Values from experiment

Pr0.9Ir4Sb10.2Sn1.8 (Im-3, filled skutterudite) | experimental | Curie-Weiss temperature -5.4 K
MnO (f.c.c.) | experimental | Curie-Weiss temperature -610 K
UMn2Si2 (I4/mmm, ThCr2Si2 type) | experimental | Curie-Weiss temperature 388 K
Ni0.20Co0.80As3 (Im-3, skutterudite) | experimental | Curie-Weiss temperature -290 K